Laboratory data

SiO2 (cristobalite, specific gravity, 298 K) by measurement -> density 2.33 g/cm³
TaSe2 (3R) by measurement -> density 8.6 g/cm³
MgSeO4(H2O)6 (C2/c) by measurement -> density 1.928 g/cm³
CoO (Fm-3m, halite type) by measurement -> density 6.48 g/cm³
CaSO4(H2O)2 (288 to 298 K) by measurement -> density 2.32 g/cm³
FeO (Fm-3m, wustite, from cell volume) by measurement -> density 5.956 g/cm³
Fe4Ti3SbO13(OH) (P21/m, derbylite, calculated from X-ray cell) by measurement -> density 4.76 g/cm³
Cs2SnS14 (monoclinic, X-ray density) by measurement -> density 2.92 g/cm³